compound & method & unit cell \\
\hline
Fe3(AsO4)2(H2O)8 (parasymplesite) & experiment & a = 10.25 Å, b = 13.48 Å \\
NiO (fcc) & experiment & a = 4.177 Å \\
SiO2 (low quartz) & experiment & a = 4.9 Å, c = 5.39 Å \\
InSe (hexagonal) & experiment & a = 4 Å \\
GaTe (monoclinic cell with acute beta) & experiment & a = 23.8 Å, b = 4.076 Å, c = 10.48 Å \\
U2N2S (P-3m1, hexagonal La2O3 type) & experiment & c = 6.587 Å \\
GdH2 (Fm-3m, fluorite type) & experiment & a = 5.297 Å \\
Rh13Sc57 (Im-3, disordered, as cast) & experiment & a = 14.414 Å \\